## Ba8Ga16Ge30 (clathrate, p-type, 100 K)
Measured results
thermal conductivity: 1.5 W/(m K)

## Se (in the basal plane, 173.2 K)
Measured results
thermal conductivity: 2 W/(m K)

## ThO2 (density 9110 kg/m3, 1000 K)
Measured results
thermal conductivity: 3.68 W/(m K)

## Al2O3 (CVD coating material)
Measured results
thermal conductivity: 34 W/(m K)

## SiC (ceramic, 97% dense, 293 K)
Measured results
thermal conductivity: 170 W/(m K)

## SrCl2 (ceramic, 99% dense, hot pressed with 3 vol% TiO2, corrected for radiation and TiO2, 700.51 K)
Measured results
thermal conductivity: 0.9044 W/(m K)

## Al (99.99% pure, 293 K)
Measured results
thermal conductivity: 238 W/(m K)

## Ag
Measured results
thermal conductivity: 418.5 W/(m K)